Reported measurements

- (NH4)2SnCl6 (relative to BaSnO3 source, for Sn, 80 K): isomer shift (measured) 0.48 mm/s
- SnTe (relative to CaSnO3, for Sn, 298 K): isomer shift (measured) 3.44 mm/s
- SnTe (against 125I/Cu, for Te): isomer shift (measured) 0.28 mm/s
- Au2O3(H2O) (relative to 197Pt/Pt source, liquid helium temperature, for Au): isomer shift (measured) 1.31 mm/s
- Na2TeO3 (vs 125I/Cu source, taking TeO2 as +0.91, for Te, 80 K): isomer shift (measured) 0.35 mm/s
- DyFe4Al8 (relative to GdF3 source, 25.6 keV gamma-ray, for Dy, 4.1 K): isomer shift (measured) 1.5 mm/s
- Eu0.02WO3 (relative to EuF3, for Eu, 80 K): isomer shift (measured) 0.14 mm/s
- Sb2O5 (relative to beta-Sn source, for Sb): isomer shift (measured) 12.7 mm/s
- Co2SnO4 (Fd-3m, spinel, against SnO2; octahedral Sn4+, for Sn, 298 K): isomer shift (measured) 0.3 mm/s
- Fe0.707Ni0.293 (against alpha-Fe, second of two subspectra, for Fe): isomer shift (measured) 0 mm/s
- Co(NH3)6SbCl6 (relative to SnO2 (or CaSnO3) source, source also at 80 K, for Sb, 80 K): isomer shift (measured) -19.7 mm/s
- Fe4N (face-centre Fe site, relative to stainless steel, for Fe): isomer shift (measured) 0.45 mm/s
- Eu0.2Gd0.8FeO3 (against alpha-Fe, for Fe, 298 K): isomer shift (measured) 0.35 mm/s
- Ca4Al2Fe2O10 (powder, brownmillerite, relative to Fe foil; tetrahedral Fe3+, magnetic sextet, for Fe, 298 K): isomer shift (measured) 0.104 mm/s
- EuO (151Eu, Eu2+, against Eu2O3, for Eu, 4 K): isomer shift (measured) -12.1 mm/s
- AuCl (relative to 197Au in Pt, for Au): isomer shift (measured) -1.42 mm/s
- NpMn2 (relative to NpAl2, for Np, 4.2 K): isomer shift (measured) -24 mm/s
- CsTeF5 (against 125I/Cu, for Te, 80 K): isomer shift (measured) 0.93 mm/s
- FeCl2(H2O) (relative to alpha-Fe, for Fe, 298 K): isomer shift (measured) 1.13 mm/s
- Eu0.2Gd0.8FeO3 (against Eu2O3, for Eu, 298 K): isomer shift (measured) -0.32 mm/s
- Ag5Fe3F14 (relative to α-Fe at 300 K, for Fe, 300 K): isomer shift (measured) 0.451 mm/s
- Ca3Fe2(SiO4)3 (andradite, against alpha-Fe, octahedral site, for Fe, 298 K): isomer shift (measured) 0.42 mm/s
- SmH3 (relative to 149Eu in EuF3 source, for Sm): isomer shift (measured) 0.04 mm/s
- WCl6 (184W, against W(Re) source, for W, 4.2 K): isomer shift (measured) -0.1 mm/s
- I2Cl4Br2 (129I, relative to ZnTe; at liquid nitrogen temperature; site with coupling +3040 MHz, for I): isomer shift (measured) 3.48 mm/s
- EuIn3 (relative to Eu2O3, for Eu, 77 K): isomer shift (measured) -11.8 mm/s
- FeS (powder, troilite, relative to alpha-Fe at 295 K; in Zvonkovoe H6 chondrite, for Fe, 295 K): isomer shift (measured) 0.778 mm/s
- FeCO3 (relative to Fe metal, for Fe): isomer shift (measured) 1.38 mm/s
- Cs4Sb2Cl12 (Sb(V) site, relative to BaSnO3, for Sb, 120 K): isomer shift (measured) -2.4 mm/s
- Fe2F5(H2O)7 (Fe3+ in FeF5(OH2) octahedra, relative to metallic iron at RT, for Fe, 76 K): isomer shift (measured) 0.498 mm/s
- Ni (dilute 197Au impurity in the host lattice, against metallic gold, for Au): isomer shift (measured) 5.25 mm/s
- FeTe1.50 (powder, doublet II, relative to Co57 in Pd source, for Fe, 298 K): isomer shift (measured) 0.33 mm/s